formula, source, standard entropy [J/(mol K)]
HgSe (298 K), measured, 100.9
"C (Fd-3m, diamond, 300 K)", measured, 2.428
HgCl2 (298 K), measured, 144
HgWO4 (298 K), measured, 154
KOH (298 K), measured, 79.3
KI (298.15 K), measured, 106.32
"MgO (Fm-3m, periclase, internally consistent dataset, optimised value, 298 K)", measured, 26.951
"ZrW2O8 (P213, α, 298.15 K)", measured, 257.96
MgF2 (298 K), measured, 57.26
"Zn (P63/mmc, hcp, 298 K)", measured, 41.6
CdBr2(H2O)4 (298 K), measured, 316
BaS (298 K), measured, 78.24
"Pb (Fm-3m, A1 (fcc), 298 K)", measured, 64.91
"Ti (α, 298 K)", measured, 30.63
"Ti (hcp, 298 K)", measured, 30.686
RbF (298.15 K), measured, 72.8
"Ni(NO3)2(H2O)6 (triclinic, 298 K)", measured, 511
"MoCl5 (monoclinic, 298 K)", measured, 238.5
"HgBr2 (orthorhombic, 298 K)", measured, 170.3
"Ag2SeO4 (orthorhombic, 298 K)", measured, 225
"Ti5Si3 (hexagonal, 298 K)", measured, 218
In2Te (298 K), measured, 157
Ba(BrO3)2(H2O) (298 K), measured, 292.5
"NaOH (α, 298 K)", measured, 64.4
AgIO2, measured, 143.16
"Nb2O5 (monoclinic, 298 K)", measured, 137
Sb2O4 (298 K), measured, 127.2
WS2 (hexagonal), measured, 68
"Na2SO4 (thenardite, 298.15 K)", measured, 149.6
"NaAl3Si3O10(OH)2 (paragonite, 298.15 K)", measured, 277.7
AgTlTe (298 K), measured, 168.8
K2SO4 (arcanite), measured, 176